Bi4Rh has no band gap: it is a metal. Cs3Bi2I6Cl3 has a band gap of approximately 2.07 eV. PtBiSe is a metallic conductor, and has no band gap. For Bi3Te, the band gap is zero.